Experimental results

formula	shear modulus (experimental) [GPa]
Cu (along [111])	30.41
Ti2SC (polycrystal)	129